Measured properties

In2Se3 (high-temperature form, probably hexagonal) | measured | unit cell c = 19 Å
Mn2(OH)3I (botallackite type) | measured | unit cell a = 5.893 Å, b = 6.759 Å, c = 6.499 Å
Ba8Ag4.4Ge41.3 (clathrate type I, 298 K) | measured | unit cell a = 10.829 Å
ScClH0.38 (R-3m, ZrBr type) | measured | unit cell a = 3.476 Å, c = 26.71 Å
Ca2(UO2)(CO3)3(H2O)11 (liebigite) | measured | unit cell a = 16.703 Å, b = 17.513 Å, c = 13.741 Å
Ca10(V0.98Mn0.02O4)6F2 (P63/m, apatite) | measured | unit cell a = 9.7 Å, c = 7 Å
Ca2Mn3(PO4)3O2(H2O)3 (robertsite) | measured | unit cell a = 17.36 Å, b = 19.53 Å, c = 11.3 Å
Rb2KC60 (fcc, sample 2 of 2, nominal composition) | measured | unit cell a = 14.364 Å